Task: give the experimental result for YSb (cubic).
Answer: density 5.97 g/cm³

Task: give the experimental result for NaNH4HPO4(H2O)4.
Answer: density 1.544 g/cm³

Task: give the experimental result for Lu2Si2O7 (powder, type C (monoclinic)).
Answer: density 6.1 g/cm³

Task: give the experimental result for Au0.561Ag0.439.
Answer: density 15.4 g/cm³

Q: What density has been measured for LiZn0.5Ge1.5O4 (spinel)?
A: 5.11 g/cm³.

Task: give the experimental result for TaC (face-centred cubic).
Answer: density 14.5 g/cm³

Task: give the experimental result for FeS2 (β).
Answer: density 5.02 g/cm³

Task: give the experimental result for U2Si3 (hexagonal, theoretical density).
Answer: density 9.25 g/cm³

Q: What density has been measured for Hg(NO3)2(H2O)0.5?
A: 4.3 g/cm³.

Q: What density has been measured for TiO2 (I41/amd, anatase)?
A: 3.99 g/cm³.

Task: give the experimental result for SiO2 (low cristobalite (tetragonal), 293 K).
Answer: density 2.33 g/cm³

Task: give the experimental result for Be2B.
Answer: density 1.91 g/cm³

Task: give the experimental result for CaWO4 (I41/a, scheelite).
Answer: density 6.116 g/cm³

Q: What density has been measured for Al2O3 (whiskers, typical manufacturer value)?
A: 4 g/cm³.

Task: give the experimental result for KFeSi3O8 (microcline type).
Answer: density 2.712 g/cm³

Q: What density has been measured for K(AlSi3O8) (orthoclase, mineral, listed as specific gravity)?
A: 2.6 g/cm³.

Q: What density has been measured for KFe3AlSi3O10(OH)2 (C2/m, annite-1M, synthetic end-member)?
A: 3.334 g/cm³.

Task: give the experimental result for KCl (Fm-3m, sylvite, printed as specific gravity).
Answer: density 1.99 g/cm³

Task: give the experimental result for Fe0.92Ge0.08 (α solid solution, heat treated at 1000 C).
Answer: density 7.94 g/cm³

Q: What density has been measured for Na2Ca(SO4)2 (C2/c, glauberite, from unit cell)?
A: 2.78 g/cm³.

Task: give the experimental result for V (cubic).
Answer: density 6 g/cm³

Q: What density has been measured for FeAs2 (Pnnm, loellingite, 298 K)?
A: 7.48 g/cm³.

Task: give the experimental result for Al(UO2)2(VO4)2(OH)(H2O)8 (metavanuralite, from X-ray cell).
Answer: density 3.66 g/cm³

Q: What density has been measured for SrH2 (Pnma, orthorhombic)?
A: 3.269 g/cm³.

Task: give the experimental result for KAlSi3O8 (C2/m, orthoclase, natural mineral, Madagascar).
Answer: density 2.568 g/cm³

Q: What density has been measured for NH4Cl (solid, sample i, 290 K)?
A: 1.5188 g/cm³.

Task: give the experimental result for AgHoSe2 (tetragonal, AgYbS2 type).
Answer: density 7.42 g/cm³

Task: give the experimental result for RbI (cubic, 260 K).
Answer: density 3.569 g/cm³

Q: What density has been measured for Mn3(PO4)(BO3)(H2O)3 (seamanite)?
A: 3.08 g/cm³.

Task: give the experimental result for Be3P2 (Ia-3, bixbyite).
Answer: density 2.26 g/cm³

Task: give the experimental result for BaC2 (tetragonal).
Answer: density 3.895 g/cm³

Q: What density has been measured for Pt0.909Rh0.091 (composition converted from weight percent)?
A: 20.65 g/cm³.